As measured, Sr3Sc2Ge3O12 (Ia-3d, garnet) is found to have a unit cell of a = 12.785 Å.
VN (Fm-3m, NaCl type) was studied experimentally, and its unit cell equals a = 4.13 Å.